Laboratory data

Ag (273 to 373 K) | experimental | linear thermal expansion coefficient 19.68 10⁻⁶/K